- YBa2Cu3O7 (ceramic, onset, sintered): superconducting temperature (measured) 92 K
- Pb (film, 185 Å getter-sputtered film, deposited at -195 C): superconducting temperature (measured) 7.3 K
- Nb3Si (Pm-3n, A-15): superconducting temperature (measured) 18.5 K
- Tl2Ba2CaCu2O8 (film, 2212, zero resistance): superconducting temperature (measured) 102 K
- La1.85Ba0.15CuO4 (as first reported, in a La-Ba-Cu-O sample): superconducting temperature (measured) 35 K
- YBa1.9La0.1Cu3O7 (resistance midpoint; nominal O7): superconducting temperature (measured) 94 K
- Sr0.6K0.4Fe2As2: superconducting temperature (measured) 34 K
- Mg2Al3 (R3m, β'): superconducting temperature (measured) 0.87 K
- TaSSe: superconducting temperature (measured) 3.7 K
- Tl0.5Pb0.5Sr2Ca2Cu3O9 (tetragonal): superconducting temperature (measured) 122 K
- NdO0.6FeAs (oxygen-deficient): superconducting temperature (measured) 53 K
- Bi2Sr2CaCu2O8 (film, Bi-2212, biaxially textured electrodeposited film on Ag-coated LaAlO3): superconducting temperature (measured) 79 K
- ThN (cubic): superconducting temperature (measured) 3.2 K
- CdMo6S8 (R-3, Chevrel phase): superconducting temperature (measured) 1.5 K
- C4KHg: superconducting temperature (measured) 0.86 K
- HgBa2CaCu2O6 (film, epitaxial on SrTiO3, oxygen nonstoichiometric, approximate): superconducting temperature (measured) 124 K